Experimental results

When Cr (dilute 57Co(57Fe) impurity in the bulk lattice; shift of K4Fe(CN)6 absorber relative to this source matrix, for Fe) is measured, the isomer shift is 0.1 mm/s.
Researchers measured TeCl2 (against 125I/Cu, for Te, 78 K) and found that its isomer shift is 0.48 mm/s.
Researchers measured (NH4)2TeCl6 (against 125I/Cu, for Te, 80 K) and found that its isomer shift is 1.9 mm/s.
Researchers measured FeSi (ε, relative to alpha-Fe, for Fe) and found that its isomer shift is 0.26 mm/s.
Researchers measured Na2SnS1.5Se1.5 (relative to BaSnO3 source at room temperature, for Sn, 77 K) and found that its isomer shift is 1.5 mm/s.
Researchers measured YbB4 (against TmAl2, 170Yb, for Yb, 4.2 K) and found that its isomer shift is 0.02 mm/s.
Researchers measured FeOOH (δ' (feroxyhite), centre shift vs Fe, octahedral Fe3+, for Fe, 298 K) and found that its isomer shift is 0.4 mm/s.
Researchers measured FeF2 (relative to iron metal, for Fe, 4.2 K) and found that its isomer shift is 1.5 mm/s.